Dy (P63/mmc, hcp, below 85 K) by measurement -> magnetic order ferromagnetic
Na5Fe3F14 (chiolite) by measurement -> magnetic order ferrimagnetic
GdAl2 (Fd-3m, MgCu2-type Laves phase) by measurement -> magnetic order ferromagnetic
La1.4Sr1.6Mn2O7 (ferromagnetic MnO2 bilayers coupled antiferromagnetically along c, 4.2 K) by measurement -> magnetic order antiferromagnetic
Gd2CoMnO6 (perovskite) by measurement -> magnetic order ferrimagnetic
YMnO3 (P63cm, hexagonal, 120° Mn spin configuration) by measurement -> magnetic order antiferromagnetic
Sr2FeO3F (ceramic, K2NiF4 type, small residual moment attributed to Fe2+ impurity) by measurement -> magnetic order antiferromagnetic
Gd0.95Tb0.75Er1.3Al0.5Fe4.5O12 (Ia-3d, garnet) by measurement -> magnetic order ferrimagnetic
UGe2 (ZrSi2 type) by measurement -> magnetic order ferromagnetic
FeCl2 (metamagnet, zero field) by measurement -> magnetic order antiferromagnetic
FeO (wüstite, cation-deficient Fe1-xO) by measurement -> magnetic order antiferromagnetic
UGaPt (P-62m, Fe2P type) by measurement -> magnetic order ferromagnetic
Fe3(PO4)2(H2O)8 (C2/m) by measurement -> magnetic order antiferromagnetic
Fe (γ (fcc)) by measurement -> magnetic order antiferromagnetic
DyBa2Cu3O7 (rare-earth moment ordering, oxygen content near 7) by measurement -> magnetic order antiferromagnetic
NdBa2Cu3O6 (rare-earth sublattice, for Nd) by measurement -> magnetic order antiferromagnetic